formula, source, quadrupole splitting [mm/s]
"KMg1.6Fe1.2Mn0.1Ti0.1AlSi3O10(OH)2 (mica, octahedral Fe2+, 59% of area, for Fe, 298 K)", experimental, 2.5
"CaLaBa(Cu0.97Fe0.03)3O7 (P4/mmm, polycrystal, tetragonal, species B, Cu(2) quasi-octahedral plane site, aged 12 years, for Fe, 298 K)", experimental, 0.54
"Fe3Al2Si3O12 (Ia-3d, garnet, eightfold Fe2+, for Fe, 298 K)", experimental, 3.5
"Fe4(Fe(CN)6)3 (Prussian blue, high-spin Fe3+ site, for Fe, 77 K)", experimental, 0.57
"Fe9O3(Si6O17)(OH)5 (P21/c, deerite, Fe2+, outer doublet; natural sample, minor Mg, Al, for Fe, 77 K)", experimental, 3.1
"Pr2Fe14B (16k1 site, for Fe, 298 K)", experimental, 0.13
"La0.8Sr0.2Mn0.8Fe0.2O3 (powder, paramagnetic Fe3+ doublet, 49% abundance, for Fe, 150 K)", experimental, 0.23
"Fe3(PO4)2 (graftonite, Fe2+, M1 site, 9% area, natural mineral, for Fe, 298 K)", experimental, 1.9